compound	resistivity (measured) [μΩ cm]
Cd (polycrystal, random orientation)	7.4
V (residual resistivity subtracted, 295 K)	19.9
Nb (ideal resistivity, 150 K)	6.82
MgAl	38
Na (273 K)	4.3
TiO (electrical conductivity, approximate, metallic behaviour over the range, 1.5 to 300 K)	285.7
Ni (298 K)	7.6
Sb (298 K)	40
Ag (electrical conductivity, 300 K)	1.59
Ti3AlC2 (ceramic, along c)	99
NiAl3	28.8
Ti (polycrystal, 78.2 K)	4.6